| composition | elastic constant C11 [GPa], experimental |
|---|---|
| CsI (300 K) | 25 |
| O2 (γ, 54.3 K) | 2.6 |
| Cr | 348 |
| SnTe (cubic, 293 K) | 109 |
| C (Fd-3m, diamond) | 1080 |
| InSb (F-43m, zincblende) | 66 |
| NaCl (Fm-3m, halite, 298 K) | 49 |
| GaN (P63mc, wurtzite, 300 K) | 377 |
| PbZrO3 (cubic perovskite, paraelectric phase, about 151 K above the antiferroelectric transition) | 212 |
| NiTi | 162 |
| Na (Im-3m, bcc, 298 K) | 7.4 |
| NaCl (290 K) | 49 |
| Ga (orthorhombic) | 100 |
| CdS (hexagonal (6mm)) | 84 |
| Be (hexagonal, 75 K) | 299 |
| GaAs (zincblende, 300 K) | 119 |